{"formula": "K0.8Na0.2NbO3 (orthorhombic, [001]c-poled multidomain)", "source": "experimental", "piezoelectric coefficient d15 [pC/N]": 93.7}
{"formula": "BaTiO3 (tetragonal 4mm)", "source": "experimental", "piezoelectric coefficient d15 [pC/N]": 392}
{"formula": "CdS (hexagonal)", "source": "experimental", "piezoelectric coefficient d15 [pC/N]": -14}
{"formula": "ZnS (hexagonal 6 mm, 298 K)", "source": "experimental", "piezoelectric coefficient d15 [pC/N]": -2.8}
{"formula": "CdSe (hexagonal, point group 6mm)", "source": "experimental", "piezoelectric coefficient d15 [pC/N]": -10.1}
{"formula": "BaTiO3 (P4mm, tetragonal)", "source": "experimental", "piezoelectric coefficient d15 [pC/N]": 590}
{"formula": "LiNbO3 (trigonal 3m)", "source": "experimental", "piezoelectric coefficient d15 [pC/N]": 68}
{"formula": "NaNO2 (sign convention uncertain)", "source": "experimental", "piezoelectric coefficient d15 [pC/N]": 9.3}